Laboratory data

compound	melting point (measured) [°C]
SnI4	146
W0.97Re0.03 (approximate; 3 wt% Re, undoped)	3360
Cr2O3	2200
In2S3	1100
La2Si2O7	1750
ScFe2	1600
Zn (commercial rolled)	419
Na10V24O64	578